Measured properties

| compound | zone-centre LO phonon [cm⁻¹], measured |
|---|---|
| ZnTe (77 K) | 210 |
| CsCl (Pm-3m, CsCl type) | 160 |